Reported measurements

[experimental] GaN (film, cubic, film on GaAs): zone-centre TO phonon = 560 cm⁻¹
[experimental] GaN (P63mc, film, wurtzite, A1, heteroepitaxial, residual stress): zone-centre TO phonon = 532 cm⁻¹
[experimental] SiC (F-43m, film, 3C, strained epilayer on Si, about 1.18 GPa residual stress): zone-centre TO phonon = 792 cm⁻¹
[experimental] InSb (300 K): zone-centre TO phonon = 179 cm⁻¹
[experimental] CaO: zone-centre TO phonon = 311 cm⁻¹
[experimental] Si (diamond, bulk unstrained, approximate value): zone-centre TO phonon = 520 cm⁻¹
[experimental] GaAs (factorized oscillator fit): zone-centre TO phonon = 269 cm⁻¹
[experimental] C (film, diamond, polycrystalline CVD film): zone-centre TO phonon = 1330 cm⁻¹
[experimental] CsCl: zone-centre TO phonon = 99 cm⁻¹
[experimental] CdTe (film, approximate, Te-rich growth, solar cell film): zone-centre TO phonon = 142 cm⁻¹
[experimental] Si (300 K): zone-centre TO phonon = 520 cm⁻¹
[experimental] Ga0.525In0.475P (film, InP-like mode, partially ordered alloy, 298 K): zone-centre TO phonon = 327 cm⁻¹
[experimental] Ga0.47In0.53As: zone-centre TO phonon = 226 cm⁻¹
[experimental] NaF (Fm-3m, rock-salt): zone-centre TO phonon = 245 cm⁻¹
[experimental] C (film, diamond, boron-doped strained CVD film, grown with 0.5% methane): zone-centre TO phonon = 1330 cm⁻¹
[experimental] GaN (P63mc, wurtzite, E1, 10 K): zone-centre TO phonon = 560 cm⁻¹
[experimental] CsBr (Pm-3m, CsCl type): zone-centre TO phonon = 73 cm⁻¹
[experimental] CdSe: zone-centre TO phonon = 165 cm⁻¹
[experimental] RbI (Fm-3m, film, NaCl structure, 90 K): zone-centre TO phonon = 80 cm⁻¹
[experimental] KF (cubic): zone-centre TO phonon = 190 cm⁻¹
[experimental] SrSe (film): zone-centre TO phonon = 142 cm⁻¹
[experimental] ZnO (E1, in the basal plane): zone-centre TO phonon = 406 cm⁻¹
[experimental] Ga0.47In0.53As (GaAs-like mode, epitaxial layer): zone-centre TO phonon = 258 cm⁻¹
[experimental] GaN (P63mc, wurtzite, E1, low temperature): zone-centre TO phonon = 560 cm⁻¹